{"formula": "UAl2 (cubic, theoretical density)", "source": "measured", "density [g/cm³]": 8.3}
{"formula": "Mn (cubic)", "source": "measured", "density [g/cm³]": 7.43}
{"formula": "Cu0.805Zn0.195 (polycrystal, α (fcc), nominal composition, converted from wt% Zn)", "source": "measured", "density [g/cm³]": 8.7}
{"formula": "SnS2 (berndtite)", "source": "measured", "density [g/cm³]": 4.5}
{"formula": "Al2Se3", "source": "measured", "density [g/cm³]": 3.91}
{"formula": "Ag0.961Al0.039 (294 K)", "source": "measured", "density [g/cm³]": 10.21}
{"formula": "GeS2", "source": "measured", "density [g/cm³]": 3.01}
{"formula": "B (α-rhombohedral, 298 to 300 K)", "source": "measured", "density [g/cm³]": 2.46}
{"formula": "GaP (F-43m, zincblende, X-ray density)", "source": "measured", "density [g/cm³]": 4.15}
{"formula": "Fe (polycrystal, hot-pressed powder, 100% relative density)", "source": "measured", "density [g/cm³]": 7.87}
{"formula": "XeO3 (orthorhombic, 298 K)", "source": "measured", "density [g/cm³]": 4.55}
{"formula": "TiN (theoretical (fully dense))", "source": "measured", "density [g/cm³]": 5.4}
{"formula": "Ca3Fe2(SiO4)3 (andradite garnet, natural yellow gem, from specific gravity)", "source": "measured", "density [g/cm³]": 3.8}
{"formula": "CdY2S4 (Fd-3m, spinel, X-ray density)", "source": "measured", "density [g/cm³]": 3.94}
{"formula": "CsCl (298 K)", "source": "measured", "density [g/cm³]": 3.988}
{"formula": "Cu3P", "source": "measured", "density [g/cm³]": 7.147}
{"formula": "Yb (Fm-3m, fcc, 293 K)", "source": "measured", "density [g/cm³]": 6.98}
{"formula": "AgGaGe5Se12 (orthorhombic)", "source": "measured", "density [g/cm³]": 4.6946}
{"formula": "BaSO4 (powder, artificial, very fine crystalline aggregates)", "source": "measured", "density [g/cm³]": 4.36}
{"formula": "FeTiO3 (R-3, ilmenite, from specific gravity)", "source": "measured", "density [g/cm³]": 4.7}
{"formula": "NaAl(CO3)(OH)2 (dawsonite)", "source": "measured", "density [g/cm³]": 2.44}
{"formula": "AlTh(UO2)7(PO4)4O2(OH)5(H2O)15 (P-1, althupite)", "source": "measured", "density [g/cm³]": 3.9}
{"formula": "VS4 (C2/c, patronite, measured specific gravity)", "source": "measured", "density [g/cm³]": 2.81}
{"formula": "Ca4Al5(PO4)6(OH)5(H2O)11 (montgomeryite, specific gravity of mineral)", "source": "measured", "density [g/cm³]": 2.53}
{"formula": "Cu2Se (P2221, orthorhombic, phase coexisting with AgCuSe in Ag0.4Cu1.6Se crystal, 373 K)", "source": "measured", "density [g/cm³]": 6.904}
{"formula": "Cu0.6Co0.4Fe2O4 (Fd-3m, ceramic, spinel, X-ray density)", "source": "measured", "density [g/cm³]": 5.42}
{"formula": "In(OH)3 (dzhalindite)", "source": "measured", "density [g/cm³]": 4.34}
{"formula": "Co2SnO4 (Fd-3m, spinel)", "source": "measured", "density [g/cm³]": 6.307}
{"formula": "Na2Al24O37 (β-alumina, approximate value and composition)", "source": "measured", "density [g/cm³]": 3.3}
{"formula": "SrCaB14O20(OH)6(H2O)5 (P21/c, strontioginorite, measured specific gravity)", "source": "measured", "density [g/cm³]": 2.25}
{"formula": "SiO2 (amorphous, film, oxide on p-Si)", "source": "measured", "density [g/cm³]": 2.2}
{"formula": "Ar (solid, 76.8 K)", "source": "measured", "density [g/cm³]": 1.6451}